Laboratory data

Pb (specific gravity, commercial purity) | experimental | density 11.35 g/cm³
HfSiTe (calculated from lattice parameters) | experimental | density 8.47 g/cm³
Mg2Cl(OH)3(H2O)4 (korshunovskite, measured specific gravity) | experimental | density 1.787 g/cm³
(NPF2)3 (293 K) | experimental | density 2.237 g/cm³
Pb4.32Sb3.68S8.68Cl2.32 (orthorhombic) | experimental | density 5.83 g/cm³
Na12Mg7(SO4)13(H2O)15 (loeweite) | experimental | density 2.374 g/cm³
SiO2 (amorphous, lechatelierite, specific gravity) | experimental | density 2.19 g/cm³
Cu2O (Pn-3m, cubic) | experimental | density 6 g/cm³
CuCe3GeS7 (hexagonal, X-ray density from lattice parameters) | experimental | density 4.909 g/cm³
CaO (298 K) | experimental | density 3.34 g/cm³
Yb2O3 | experimental | density 9.215 g/cm³
Ge (300 K) | experimental | density 5.3235 g/cm³